By experiment, one obtains for Ir (near room temperature) a heat capacity of 25 J/(mol K).

By experiment, one obtains for Ti2O3 (α, 99.4% pure sample, 298.16 K) a heat capacity of 97.3 J/(mol K).

By experiment, one obtains for Sb (listed as c_v, 293 K) a heat capacity of 25.3 J/(mol K).

Measurements on Zn (hcp, 273 K) yield a heat capacity of 25.1 J/(mol K).

Measurements on NaCl (298 K) yield a heat capacity of 50.81 J/(mol K).

Measurements on Al2SiO5 (kyanite, 298 K) yield a heat capacity of 121.7 J/(mol K).

By experiment, one obtains for CoSi2 (298.15 K) a heat capacity of 65.47 J/(mol K).

By experiment, one obtains for KBr (cubic, 273 K) a heat capacity of 51.8 J/(mol K).

Measurements on LiCl (299.64 K) yield a heat capacity of 48.06 J/(mol K).

By experiment, one obtains for Yb (fcc, 293 K) a heat capacity of 25.3 J/(mol K).

Measurements on ZrSiO4 (298 K) yield a heat capacity of 98.7 J/(mol K).

By experiment, one obtains for Zr (hcp, 293 K) a heat capacity of 25.6 J/(mol K).

By experiment, one obtains for NiS (298.15 K) a heat capacity of 47.1 J/(mol K).

By experiment, one obtains for MgBr2 (P-3m1, hexagonal, 298.15 K) a heat capacity of 73.16 J/(mol K).

By experiment, one obtains for Pb (273 K) a heat capacity of 26.29 J/(mol K).

Measurements on Pt (solid) yield a heat capacity of 26.22 J/(mol K).

By experiment, one obtains for As2S3 (mean over 0-100 C, 273 to 373 K) a heat capacity of 116.5 J/(mol K).

Measurements on Ge yield a heat capacity of 23.23 J/(mol K).

Measurements on W (293 K) yield a heat capacity of 25.7 J/(mol K).

By experiment, one obtains for Li2B4O7 (298.15 K) a heat capacity of 183.05 J/(mol K).

By experiment, one obtains for LiAlSi2O6 (spodumene, mean over range, 293 to 373 K) a heat capacity of 168.3 J/(mol K).

By experiment, one obtains for AlI3 (polycrystal, derived from enthalpy data, 298.15 K) a heat capacity of 98.91 J/(mol K).

Measurements on Si0.7Ge0.3 (n-type, 296.8 K) yield a heat capacity of 21.8 J/(mol K).

Measurements on Si3N4 (α) yield a heat capacity of 100 J/(mol K).

Measurements on Ge (298 K) yield a heat capacity of 23.222 J/(mol K).

By experiment, one obtains for Dy (298 K) a heat capacity of 28 J/(mol K).

Measurements on ZnSiO3 (monoclinic, 298 K) yield a heat capacity of 84.8 J/(mol K).

By experiment, one obtains for Al2O3 (α, 298 K) a heat capacity of 79 J/(mol K).

Measurements on Al (EC grade aluminum) yield a heat capacity of 26 J/(mol K).

By experiment, one obtains for NaH (298 K) a heat capacity of 36 J/(mol K).

Measurements on Mg2Al4Si5O18 (298 K) yield a heat capacity of 452.3 J/(mol K).

By experiment, one obtains for K4Fe(CN)6 (298 K) a heat capacity of 335.9 J/(mol K).